Measured properties

composition & method & refractive index \\
\hline
KH2PO4 (at 1000 nm, in the basal plane) & experiment & 1.498 \\
K2SO4 (at 589 nm, arcanite, greatest principal value, 298 K) & experiment & 1.497 \\